Researchers measured Tl2Ba2Ca2Cu3O10 (Tl-2223, highest reported, nominal oxygen content) and found that its superconducting temperature is 128 K.
When Ru (α) is measured, the superconducting temperature is 0.49 K.